Laboratory data

Experiment gives Yb (4p3/2, for Yb) a core-level binding energy of 339.7 eV.